Reported measurements

[experimental] Ag (Fm-3m, fcc): unit cell = a = 4.06 Å
[experimental] Ba6FeNb9O30 (P4bm, tetragonal tungsten bronze): unit cell = a = 12.597 Å, c = 3.99 Å
[experimental] Li0.105Zn0.895 (β): unit cell = a = 2.79 Å, c = 4.4 Å
[experimental] Ca(H2PO4)2(H2O) (triclinic): unit cell = a = 5.626 Å, b = 11.889 Å, c = 6.473 Å
[experimental] Rb2S (Fm-3m, fluorite or antifluorite type): unit cell = a = 7.665 Å
[experimental] NaAlBP2O7(OH)3 (monoclinic): unit cell = a = 10.497 Å, b = 7.993 Å, c = 9.077 Å
[experimental] LuZn (Pm-3m, CsCl type, 298 K): unit cell = a = 3.491 Å
[experimental] Eu0.1Y0.9Al3(BO3)4 (R32, huntite type): unit cell = a = 9.283 Å, c = 7.233 Å
[experimental] BaCa2Sc5Yb5O18 (P63, M3Ln10O18 type): unit cell = a = 17.138 Å, c = 3.217 Å
[experimental] Sr2Sm3F(SiO4)3 (P63/m, apatite): unit cell = a = 9.576 Å, c = 7.048 Å
[experimental] MgZn2 (hcp): unit cell = a = 5.233 Å, c = 8.566 Å
[experimental] MgO (0 K): unit cell = a = 4.19 Å
[experimental] FeS (P-62c, room-temperature form): unit cell = a = 5.968 Å, c = 11.74 Å
[experimental] Sc2Cl2C (P-3m1, 1T): unit cell = a = 3.399 Å, c = 8.858 Å
[experimental] Fe0.6Al0.4 (powder, bcc, mechanically alloyed, nanocrystalline, approximate value, 298 K): unit cell = a = 2.91 Å
[experimental] Ga2Sn2S5 (orthorhombic): unit cell = b = 6.226 Å